compound, source, refractive index
"MgCO3 (at 589 nm, trigonal, lower of two listed values)", experimental, 1.5